Experimental results

## ZnS (F-43m, zincblende, 4.2 K)
Lab-measured results
band gap: 3.8 eV

## CdTe (F-43m, zinc blende, 298 K)
Lab-measured results
band gap: 1.5 eV

## SiC (α, 300 K)
Lab-measured results
band gap: 2.9 eV

## Bi2Te3 (300 K)
Lab-measured results
band gap: 0.1 eV

## SnS (undoped, p-type, vapour-grown, 298 K)
Lab-measured results
band gap: 1.2 eV

## InAs (0 K)
Lab-measured results
band gap: 0.4 eV

## Cu2ZnSiTe4 (tetragonal)
Lab-measured results
band gap: 1.5 eV

## Ga0.6In0.4As (film, direct, epitaxial single crystal on (100) GaAs, n = 1e17 to 1e18 cm-3, electroreflectance, 300 K)
Lab-measured results
band gap: 0.8 eV

## AlAs (indirect, X minimum, 300 K)
Lab-measured results
band gap: 2.2 eV

## CdS (film, vacuum-evaporated film on glass, 298 K)
Lab-measured results
band gap: 2.4 eV

## CrSi2 (P6222, film, C40, from electrical measurements)
Lab-measured results
band gap: 0.3 eV

## GaAs (F-43m, zincblende, direct)
Lab-measured results
band gap: 1.5 eV